Na2Ga2SiS6 exhibits a gap of about 3.93 eV. Y5Si3 is metallic, so its gap is 0 eV.